Reported measurements

composition	saturation magnetisation (experimental) [T]
YCo5	1.1
Y0.94Gd1.07Yb0.57La0.42Al0.7Fe4.3O12 (Ia-3d, film, garnet, LPE epitaxial film on (111) Gd3Ga5O12)	0.024